{"formula": "Ni (99.95% Ni+Co)", "source": "measured", "density [g/cm³]": 8.902}
{"formula": "PrSI (R-3m, rhombohedral)", "source": "measured", "density [g/cm³]": 4.88}
{"formula": "LiMnAlF6 (trigonal)", "source": "measured", "density [g/cm³]": 3.45}
{"formula": "VC (cubic)", "source": "measured", "density [g/cm³]": 5.77}
{"formula": "TlBr0.42I0.58 (cubic, 289 K)", "source": "measured", "density [g/cm³]": 7.371}
{"formula": "Pb3Sb8S15 (C2/c, fülöppite, measured specific gravity)", "source": "measured", "density [g/cm³]": 5.22}
{"formula": "Ba6Ga2SnSe11 (monoclinic, calculated from X-ray cell)", "source": "measured", "density [g/cm³]": 5.221}
{"formula": "Bi2Te3 (815 K)", "source": "measured", "density [g/cm³]": 7.525}